Reported measurements

Experiments find that LiNbO3 (at 1150 nm, trigonal, effective rc = r33 - r13(no/ne)^3, unclamped) has a Pockels coefficient of 19 pm/V.
Experiment gives Ba2NaNb5O15 (r51, unclamped) a Pockels coefficient of 90 pm/V.
Experiments find that BaB2O4 (β, r22, unclamped) has a Pockels coefficient of 2.5 pm/V.
Experiments find that LiNbO3 (R3c, at 633 nm, r33, unclamped, near-stoichiometric) has a Pockels coefficient of 38 pm/V.
Experiments find that RbTiOPO4 (orthorhombic, r33, x-cut) has a Pockels coefficient of 35 pm/V.
Experiments find that LiNbO3 (at 633 nm, 3m, effective rc, unclamped) has a Pockels coefficient of 19 pm/V.
Experiment gives LiTaO3 (at 632.8 nm, r22, unclamped, 298 K) a Pockels coefficient of 0.1 pm/V.
Experiments find that BaTiO3 (tetragonal, effective rc = r33-(n1/n3)^3 r13, clamped) has a Pockels coefficient of 19 pm/V.
Experiments find that LiNbO3 (at 3390 nm, r22, clamped, at 300 MHz, single domain) has a Pockels coefficient of 3.5 pm/V.
Experiment gives HIO3 (at 630 nm, α, r63, 298 K) a Pockels coefficient of 6 pm/V.
Experiment gives LiNbO3 (r33, congruent composition) a Pockels coefficient of 31.5 pm/V.
Experiment gives RbH2PO4 (r63) a Pockels coefficient of 15.5 pm/V.